Laboratory data

Experiment gives Be (polycrystal, grade S-200-FH) a density of 1.85 g/cm³.
Experiments find that Fe3O4 (theoretical (fully dense) density) has a density of 5.15 g/cm³.
Experiments find that Na2Ca9(SiO4)(PO4)4(SO4)F2 (hexagonal, calculated from X-ray cell) has a density of 3.24 g/cm³.
Experiment gives Rb9O2 (P21/m) a density of 2.009 g/cm³.